PrBaCo2O6 (ordered perovskite) | experimental | Curie temperature 210 K